{"formula": "Pd (calorimetric)", "source": "measured", "Debye temperature [K]": 300}
{"formula": "Cd (P63/mmc, hcp, low-temperature limit (0 K), calorimetric)", "source": "measured", "Debye temperature [K]": 209}
{"formula": "Rh0.38Cu0.62 (calorimetric)", "source": "measured", "Debye temperature [K]": 324}
{"formula": "HfNi2Sn (Fm-3m, Heusler)", "source": "measured", "Debye temperature [K]": 280}
{"formula": "Ba8Al4Ge42 (resistivity)", "source": "measured", "Debye temperature [K]": 380}
{"formula": "Na (at T about half the Debye temperature, calorimetric)", "source": "measured", "Debye temperature [K]": 150}
{"formula": "Mo (from low-temperature T^3 heat capacity, calorimetric)", "source": "measured", "Debye temperature [K]": 450}
{"formula": "BN (P63/mmc, hexagonal, h-BN, calorimetric)", "source": "measured", "Debye temperature [K]": 598}